Measured properties

By experiment, one obtains for Mn0.33TaS2 (P6322) a unit cell of a = 5.75 Å.
Measurements on GeMnNi (P63/mmc, Ni2In type) yield a unit cell of a = 4.07 Å, c = 5.39 Å.
Measurements on KMoP2O8 yield a unit cell of a = 5.09 Å, b = 11.72 Å, c = 11.49 Å.
Measurements on Nb3Al yield a unit cell of a = 5.2 Å.
By experiment, one obtains for FeOOH (lepidocrocite (γ)) a unit cell of a = 3.06 Å, c = 3.87 Å.
By experiment, one obtains for Mg0.9Ni0.1Ga2O4 (Fd-3m, spinel) a unit cell of a = 8.28 Å.
By experiment, one obtains for Ca13Si10O28(OH)2F8(H2O)6 (R-3, zeophyllite, pseudo-hexagonal cell) a unit cell of a = 9.36 Å, c = 36.48 Å.
By experiment, one obtains for TlBa2Ca2Cu3O9 (P4/mmm, polycrystal, Tl-1223, tetragonal, solid-state-reaction precursor, nominal cation composition, oxygen content not determined) a unit cell of a = 3.85 Å, c = 15.91 Å.
Measurements on UB2 (P6/mmm, AlB2 type) yield a unit cell of a = 3.13 Å, c = 3.99 Å.
By experiment, one obtains for Cu8(Si4O11)2(OH)4(H2O) (plancheite) a unit cell of a = 19.04 Å, b = 20.01 Å, c = 5.27 Å.
By experiment, one obtains for K5Te3 (I4/m) a unit cell of a = 13.74 Å, c = 6.36 Å.
Measurements on U3Si (I4/mcm, D0c) yield a unit cell of a = 6.03 Å, c = 8.69 Å.
By experiment, one obtains for FeS2 (Pa-3, pyrite, natural mineral) a unit cell of a = 5.41 Å.
Measurements on Na2HPO4 (nahpoite) yield a unit cell of a = 5.45 Å, b = 6.85 Å, c = 5.47 Å.
Measurements on Pd2.2S (cubic, quenched) yield a unit cell of a = 8.93 Å.
By experiment, one obtains for La2CuO4 (K2NiF4 type) a unit cell of a = 3.77 Å, c = 13.25 Å.